Values from experiment

Kr (Fm-3m, fcc) by measurement -> unit cell a = 5.81 Å
LiRh (hexagonal) by measurement -> unit cell a = 2.649 Å, c = 4.357 Å
ScPo (P63/mmc, anti-NiAs type, 298 K) by measurement -> unit cell a = 4.206 Å, c = 6.92 Å
SnS2 (P-3m1, CdI2 type (C6)) by measurement -> unit cell a = 3.65 Å, c = 5.88 Å
ZnO (300 K) by measurement -> unit cell a = 3.252 Å, c = 5.213 Å
NiO1.174 (bunsenite, cubic NaCl type, 54.0 at.% O, prepared at 500 C) by measurement -> unit cell a = 4.184 Å
Ca9In(PO4)7 (trigonal, low-temperature modification) by measurement -> unit cell a = 10.401 Å
Mg0.967Zn0.033 (P63/mmc, A3, solid solution limit) by measurement -> unit cell a = 3.195 Å, c = 5.187 Å
HoInAu2 (Im-3m, powder, W type, disordered cubic subcell, annealed at 500 C) by measurement -> unit cell a = 3.437 Å
LiSmS2 (Fm-3m, NaCl type, cations statistically distributed) by measurement -> unit cell a = 5.588 Å
Rb2SnTe5 (tetragonal) by measurement -> unit cell a = 8.666 Å, c = 15.451 Å
Mg1.2667Fe1.6Nb0.1333O4 (Fd-3m, ceramic, spinel, slowly cooled from 1200 C) by measurement -> unit cell a = 8.384 Å
Pb2P2Se6 (monoclinic, cell setting with beta 91.44 deg) by measurement -> unit cell a = 9.742 Å, b = 7.662 Å, c = 6.898 Å
(BN)0.33C0.67 (graphite-like, shock-synthesised) by measurement -> unit cell c = 6.76 Å
Ca(Tb0.5Nb0.5)O3 (perovskite, monoclinic) by measurement -> unit cell a = 4.03 Å, b = 4.03 Å, c = 4.03 Å
HgN2S(NH3) (orthorhombic) by measurement -> unit cell a = 5.548 Å, b = 10.158 Å, c = 14.919 Å
NiSe2 (Pa-3, penroseite, pyrite type) by measurement -> unit cell a = 5.963 Å
Na0.06Ca0.75Mg0.79Fe0.27Mn0.01Ti0.04Al0.38Si1.73O6 (augite) by measurement -> unit cell a = 9.707 Å, b = 8.858 Å, c = 5.274 Å
Ag (298 K) by measurement -> unit cell a = 4.086 Å
Sr2.7La0.3Fe1.4Co0.6O7 (I4/mmm, ceramic, n = 2 Ruddlesden-Popper, oxygen-deficient (7-delta), in air, <3% perovskite impurity, 1173 K) by measurement -> unit cell a = 3.928 Å, c = 20.447 Å
CeTe3 (NdTe3 type) by measurement -> unit cell c = 4.398 Å
Na3Sr3GaSb4 (hexagonal) by measurement -> unit cell a = 10.164 Å, c = 7.914 Å
KNCS (orthorhombic cell) by measurement -> unit cell a = 6.66 Å, b = 6.635 Å, c = 7.58 Å
Na2LiNiF6 (cryolite type) by measurement -> unit cell a = 5.309 Å, b = 5.415 Å, c = 7.515 Å
TiB2 (ceramic) by measurement -> unit cell a = 3.036 Å, c = 3.238 Å
MnU3O8.5 (Fm-3m, fluorite) by measurement -> unit cell a = 5.308 Å
CoTi2 (Fe3W3 type) by measurement -> unit cell a = 11.3 Å
(NH4)3Ir(NO2)6 (J2_1 or related cubic structure) by measurement -> unit cell a = 10.75 Å
HoVB4 (YCrB4 type, 298 K) by measurement -> unit cell b = 11.56 Å
CeLiSn2 (powder, CeNiSi2 type) by measurement -> unit cell a = 4.445 Å, b = 18.068 Å, c = 4.524 Å
Ca3Er3Ge2BO13 (F-43m) by measurement -> unit cell a = 10.452 Å
MgSiO3 (enstatite, 298 K) by measurement -> unit cell a = 18.22 Å, b = 8.81 Å, c = 5.17 Å